Experimental results

Mg2SiO4 (olivine, M2 site, for Fe, 1173 to 1273 K) by measurement -> activation energy of diffusion 2.61 eV
CoO (self-diffusion, oxygen pressure 0.21 atm, for Co) by measurement -> activation energy of diffusion 1.6392 eV
SiO2 (amorphous, silica glass, for Ar, 713 to 833 K) by measurement -> activation energy of diffusion 1.0451 eV
Ag (for Ag, 773 to 1223 K) by measurement -> activation energy of diffusion 1.94 eV
Cd (P63/mmc, hcp, for Cd, along c, 383 to 588 K) by measurement -> activation energy of diffusion 0.78 eV
BaO (diffusion of blue colour centres (electron-occupied oxygen vacancies), additively coloured crystals, for O vacancy) by measurement -> activation energy of diffusion 2.8 eV
SiO2 (amorphous, silica glass, for D2, 298 to 823 K) by measurement -> activation energy of diffusion 0.4016 eV
Fe2O3 (hematite, in oxygen, for Fe, 1273 to 1490 K) by measurement -> activation energy of diffusion 4.8568 eV